Reported measurements

By experiment, one obtains for ErCrO3 (orthorhombic) a unit cell of a = 5.223 Å.